Experimental results

Q: What Vickers hardness has been measured for CoFeNiPt (Fm-3m, polycrystal, fcc, annealed, load near 5 N)?
A: 188 kgf/mm².

Task: give the experimental result for Cu60Zr40 (amorphous, metallic glass).
Answer: Vickers hardness 540 kgf/mm²

Task: give the experimental result for Al2O3 (ceramic, HV0.1 load).
Answer: Vickers hardness 2300 kgf/mm²

Q: What Vickers hardness has been measured for NH4H2PO4 ((100) face)?
A: 69 kgf/mm².

Q: What Vickers hardness has been measured for Ti75Co20B5 (amorphous, melt-quenched amorphous alloy)?
A: 470 kgf/mm².

Task: give the experimental result for Fe0.9582Rh0.0418 (300 K).
Answer: Vickers hardness 123 kgf/mm²

Q: What Vickers hardness has been measured for Rh (HV 5)?
A: 130 kgf/mm².

Task: give the experimental result for MnO2 (pyrolusite, natural mineral, mean of reported values).
Answer: Vickers hardness 266 kgf/mm²

Task: give the experimental result for C (graphite).
Answer: Vickers hardness 10 kgf/mm²

Task: give the experimental result for Ru (99.9% pure).
Answer: Vickers hardness 350 kgf/mm²

Q: What Vickers hardness has been measured for Al2O3 (R-3c, corundum)?
A: 1800 kgf/mm².

Task: give the experimental result for Ti2ZrHf0.5VNb0.5 (polycrystal, bcc, as-cast, dendritic segregation, 298 K).
Answer: Vickers hardness 310 kgf/mm²

Q: What Vickers hardness has been measured for CaCO3 (R-3c, calcite, approximate, rounded value)?
A: 100 kgf/mm².

Q: What Vickers hardness has been measured for Fe (α (ferrite, bcc), ferrite in Fe-C alloys)?
A: 60 kgf/mm².

Task: give the experimental result for CaCO3 (R-3c, calcite).
Answer: Vickers hardness 110 kgf/mm²

Task: give the experimental result for CrSi2 (hexagonal).
Answer: Vickers hardness 1100 kgf/mm²

Task: give the experimental result for MgO.
Answer: Vickers hardness 735 kgf/mm²

Q: What Vickers hardness has been measured for NbC?
A: 2000 kgf/mm².

Task: give the experimental result for PuAu.
Answer: Vickers hardness 190 kgf/mm²

Q: What Vickers hardness has been measured for TiO2 (I41/amd, anatase, natural mineral, 50 g load)?
A: 601 kgf/mm².

Task: give the experimental result for Ni (electrodeposited, annealed).
Answer: Vickers hardness 118 kgf/mm²

Task: give the experimental result for Ru (hcp, 298 K).
Answer: Vickers hardness 220 kgf/mm²

Q: What Vickers hardness has been measured for TiC0.65 (film, 50 g load)?
A: 2550 kgf/mm².

Q: What Vickers hardness has been measured for Hf (iodide hafnium, 0.72% Zr)?
A: 152 kgf/mm².